ZnGa6Pb5S15 is a semiconductor. Its band gap is 2.32 eV.

Ag0.25Zn0.75 is a metal (Eg = 0 eV).